Reported measurements

[measured] CoFe (Pm-3m, polycrystal, CsCl, for Co, 928 to 995 K): activation energy of diffusion = 133 kcal/mol
[measured] Co0.6964Ni0.301Si0.0026 (for Co, 1321 to 1519 K): activation energy of diffusion = 67 kcal/mol
[measured] Cu (polycrystal, for V, 953 to 1343 K): activation energy of diffusion = 51 kcal/mol
[measured] Nb0.89Ti0.11 (polycrystal, for Nb, 1973 to 2473 K): activation energy of diffusion = 91 kcal/mol
[measured] Tl (P63/mmc, hcp, for Au, along c, 393 to 499 K): activation energy of diffusion = 2.8 kcal/mol
[measured] Cu (for In, 1071 to 1354 K): activation energy of diffusion = 47 kcal/mol
[measured] Nb (interdiffusion, from smoothed plot against composition, for Ti, 1273 to 1863 K): activation energy of diffusion = 70 kcal/mol
[measured] AgMg (β, for Ag, 823 to 1074 K): activation energy of diffusion = 45 kcal/mol
[measured] Cu3Au (polycrystal, disordered, for Au, 823 to 1173 K): activation energy of diffusion = 38 kcal/mol
[measured] C (graphite, self-diffusion, average of experimental values, for C): activation energy of diffusion = 160 kcal/mol
[measured] Cd (for Cd, in the basal plane, 420 to 600 K): activation energy of diffusion = 20 kcal/mol
[measured] Fe (Im-3m, α, δ, for Cu, 1127 to 1175 K): activation energy of diffusion = 62 kcal/mol
[measured] Co0.9974Si0.0026 (for Ni, 1465 to 1570 K): activation energy of diffusion = 60 kcal/mol
[measured] Ti0.913Fe0.087 (β, composition given as Ti-10wt%Fe, for Fe): activation energy of diffusion = 49 kcal/mol
[measured] Pb (for Pb): activation energy of diffusion = 24 kcal/mol
[measured] MgO (for Mg, 1673 to 1873 K): activation energy of diffusion = 79 kcal/mol
[measured] V (bcc, low-temperature term of two-exponential fit, for V): activation energy of diffusion = 74 kcal/mol
[measured] Nb0.23Zr0.77 (intrinsic diffusion coefficient, for Zr): activation energy of diffusion = 44 kcal/mol
[measured] Ti (polycrystal, β, low-energy term of two-exponential fit, for Fe, 1193 to 1923 K): activation energy of diffusion = 30 kcal/mol
[measured] Fe (Fm-3m, γ (fcc), dilute, for V, 1373 to 1623 K): activation energy of diffusion = 69 kcal/mol
[measured] Al (chemical diffusion, 0.022 at% Be, for Be, 773 to 908 K): activation energy of diffusion = 40 kcal/mol
[measured] Fe (Fm-3m, fcc, for P): activation energy of diffusion = 43 kcal/mol
[measured] NaAlSi3O8 (albite, Ab97-99 composition, for O): activation energy of diffusion = 21 kcal/mol
[measured] Mo (self-diffusion, Mo with 0.005% Zr, for Mo): activation energy of diffusion = 113 kcal/mol